formula	unit cell (measured)
SrTiO3 (blue crystal, Ti3+ rich)	a = 3.9 Å